Measured properties

## NdGaO3 (orthorhombic)
Lab-measured results
unit cell: a = 5.428 Å, b = 5.498 Å, c = 7.71 Å

## MgAl2(PO4)2(OH)2 (lazulite)
Lab-measured results
unit cell: c = 7.235 Å

## MnAl (τ, ordered face-centred tetragonal, near-stoichiometric composition, metastable, face-centred cell)
Lab-measured results
unit cell: a = 3.93 Å, c = 3.56 Å

## Rb(UO2)(NO3)3 (R-3c)
Lab-measured results
unit cell: a = 9.36 Å, c = 18.88 Å

## Bi2Sr2Ca2Cu3O10 (high-Tc phase, tetragonal, Pb-doped, nominal cation composition, 298 K)
Lab-measured results
unit cell: a = 3.82 Å, c = 37.22 Å

## Mn (P4132, β)
Lab-measured results
unit cell: a = 6.288 Å

## (YS)1.23NbS2 (misfit layer, NbS2 layer subcell, misfit direction)
Lab-measured results
unit cell: a = 3.322 Å

## MgSiO3 (clinoenstatite)
Lab-measured results
unit cell: a = 9.618 Å, b = 8.828 Å, c = 5.186 Å

## S (face-centred orthorhombic, 293 K)
Lab-measured results
unit cell: a = 10.437 Å, b = 12.845 Å, c = 24.369 Å

## CuAlSe2 (I-42d, chalcopyrite)
Lab-measured results
unit cell: a = 5.6 Å, c = 10.91 Å

## Ba4Sm2Cu2O9 (powder, oxygen-deficient O9-z, prepared under 100 Pa O2)
Lab-measured results
unit cell: a = 11.972 Å, b = 11.888 Å, c = 3.846 Å

## ZnP2 (α, tetragonal, 300 K)
Lab-measured results
unit cell: a = 5.08 Å